Measured properties

Q: What cohesive energy has been measured for Tm (sublimation enthalpy at 25 C, 298 K)?
A: 58 kcal/mol.

Task: give the experimental result for Tb.
Answer: cohesive energy 93 kcal/mol

Q: What cohesive energy has been measured for LiH (atomization energy per formula unit)?
A: 112 kcal/mol.

Q: What cohesive energy has been measured for Ag (heat of sublimation, approximate)?
A: 68 kcal/mol.

Q: What cohesive energy has been measured for Ne (solid, heat of sublimation)?
A: 0.52 kcal/mol.

Q: What cohesive energy has been measured for Ho?
A: 72 kcal/mol.

Task: give the experimental result for Al (heat of sublimation, 298 K).
Answer: cohesive energy 74 kcal/mol

Q: What cohesive energy has been measured for Pr (enthalpy of sublimation)?
A: 81 kcal/mol.